Experiment gives Ca(H2O)7Cd2Br6 a monoclinic angle β of 96.6 °.
Experiment gives NaMnF4 (70 K) a monoclinic angle β of 108.62 °.
Experiment gives NaFeSO4F a monoclinic angle β of 113.53 °.
Experiments find that Pb2Cu(PO4)(CrO4)(OH) (vauquelinite) has a monoclinic angle β of 94.56 °.